Si (quenched, float zone, for Mn) was studied experimentally, and its defect level below the conduction band equals 0.41 eV.
As measured, Ge (donor, (0/+) transition, bond-centred H, for H) is found to have a defect level below the conduction band of 0.11 eV.
SiC (4H, cubic site, n-type 20 um epilayer, for Ti) was studied experimentally, and its defect level below the conduction band equals 0.17 eV.
Si (donor, for substitutional C-H complex) was studied experimentally, and its defect level below the conduction band equals 0.16 eV.